Laboratory data

Measurements on Ca2MnO3.75F0.25 (I4/mmm, powder, K2NiF4 type, from measured lattice constants, 298 K) yield a density of 4.012 g/cm³.